formula & method & piezoelectric coefficient d31 [pC/N] \\
\hline
Pb3MgNb2O9 (ceramic, field-induced, maximum, at 1.2 MV/m bias, 291 K) & experiment & -72 \\
ZnO (P63mc, wurtzite) & experiment & -5 \\